Values from experiment

Q: What density has been measured for Al2O3 (R-3c, corundum, X-ray density from cell dimensions)?
A: 3.98 g/cm³.

Task: give the experimental result for CaZn2Si2O7(H2O) (Ama2, junitoite, calculated from X-ray cell).
Answer: density 3.516 g/cm³